{"formula": "Si (acceptor, interstitial V, n-type Si, for V)", "source": "experimental", "defect level below the conduction band [eV]": 0.21}
{"formula": "SiC (P63mc, 6H, single donor (+/0), originally assigned as acceptor, for W)", "source": "experimental", "defect level below the conduction band [eV]": 1.16}
{"formula": "SnO2 (P42/mnm, rutile, donor, for O vacancy)", "source": "experimental", "defect level below the conduction band [eV]": 0.03}
{"formula": "Y3Al5O12 (3+ ground state, optical photoionization threshold, for Ce)", "source": "experimental", "defect level below the conduction band [eV]": 3.8}
{"formula": "GaP (F-43m, zincblende, donor, Ga site, for Li)", "source": "experimental", "defect level below the conduction band [eV]": 0.061}
{"formula": "GaN (acceptor, Ga site, trap E3, DLTS activation energy, for Fe)", "source": "experimental", "defect level below the conduction band [eV]": 0.58}
{"formula": "PbS (donor, for Cu)", "source": "experimental", "defect level below the conduction band [eV]": 0.02}
{"formula": "Si (for divacancy-oxygen complex)", "source": "experimental", "defect level below the conduction band [eV]": 0.5}